Laboratory data

Cu3As (at 650 nm, domeykite, approximate values) was studied experimentally, and its reflectance equals 47 %. Rh (at 750 nm) was studied experimentally, and its reflectance equals 80 %. As measured, Pd6.5Ag0.5Pb4 (P3121, at 589 nm, norilskite, Ro, natural mineral, in the basal plane) is found to have a reflectance of 60 %. FeAl2O4 (Fd-3m, at 546 nm, hercynite) was studied experimentally, and its reflectance equals 8 %. As (R-3m, at 640 nm, native arsenic, A7 rhombohedral, R1, lower of two polarised values) was studied experimentally, and its reflectance equals 46 %. As measured, Si (7.5e+19 carriers per cm³, at 10000 nm, n-type, heavily P-doped, polished, in vacuum, 298 K) is found to have a reflectance of 67 %. Bi2S3 (at 546 nm, bismuthinite, approximate, in air, maximum over crystal orientations) was studied experimentally, and its reflectance equals 45 %. As measured, Sb (at 2000 nm, polished) is found to have a reflectance of 60 %. Mn (at 520.9 nm) was studied experimentally, and its reflectance equals 57 %. As measured, Ag (at 1000 nm, approximate) is found to have a reflectance of 95 %. MoS2 (at 400 nm, molybdenite, R2, higher of two polarisations) was studied experimentally, and its reflectance equals 55 %. As measured, Ni (at 10600 nm, mainly polished surfaces, 298 K) is found to have a reflectance of 97 %. NiAsS (at 650 nm, gersdorffite) was studied experimentally, and its reflectance equals 55 %. As measured, CuSe (P63/mmc, at 700 nm, klockmannite, R2, higher of the anisotropic pair) is found to have a reflectance of 31 %. As measured, Pd3Pb2 (at 640 nm, plumbopalladinite, R2, natural mineral) is found to have a reflectance of 61 %. As measured, Pb (at 589 nm, derived from measured n and k) is found to have a reflectance of 62 %.